Values from experiment

[experimental] Ge (film, at 2000 nm, coating material, approximate wavelength (near infrared)): refractive index = 4
[experimental] CaB2O4(H2O)2 (at 589 nm, uralborite, least principal value): refractive index = 1.604
[experimental] LiH2PO3 (at 644 nm, middle principal value): refractive index = 1.539
[experimental] B(OH)3 (at 589 nm, sassolite, greatest principal value): refractive index = 1.459
[experimental] Al2O3 (R-3c, sapphire, lightly Ti3+-doped laser crystal): refractive index = 1.76
[experimental] NaI (at 589 nm, 298 K): refractive index = 1.7745
[experimental] Na2Zn(SO4)2(H2O)4 (at 589 nm, middle principal value): refractive index = 1.511
[experimental] TlHSO4 (at 589 nm, β, greatest principal value): refractive index = 1.684
[experimental] MgCl2(H2O)6 (at 589 nm, bischofite, monoclinic, middle principal value): refractive index = 1.507
[experimental] SiO2 (amorphous, film, at 350 nm): refractive index = 1.48
[experimental] Cu(OH)IO3 (at 589 nm, greatest principal value): refractive index = 2.052
[experimental] Mg2Al4O3(SiO3)5 (at 589 nm, least principal value): refractive index = 1.537